Experimental results

## CdTe (film, acceptor, p-type conducting film, for Sb, 1.6 K)
Experimental results
defect level above the valence band: 65 meV

## InSb (F-43m, zincblende, acceptor, for Ag)
Experimental results
defect level above the valence band: 56 meV

## InP (acceptor, for Zn, 10 K)
Experimental results
defect level above the valence band: 46 meV

## SiC (F-43m, 3C, acceptor, cubic site, for Al)
Experimental results
defect level above the valence band: 254 meV

## AlN (film, acceptor, Mg-doped 2e19 cm-3, for Mg)
Experimental results
defect level above the valence band: 630 meV

## InAs (acceptor, for Cd)
Experimental results
defect level above the valence band: 11 meV

## In0.53Ga0.47As (shallow acceptor, for Mg)
Experimental results
defect level above the valence band: 16 meV

## CdTe (substitutional acceptor, for Li)
Experimental results
defect level above the valence band: 58 meV